Measured properties

formula	density (measured) [g/cm³]
MgAl2(SO4)4(H2O)22 (P2/m, pickeringite, X-ray density)	1.84
LiNbO3	4.7
B4C	2.5
NaNO2 (given as specific gravity)	2.168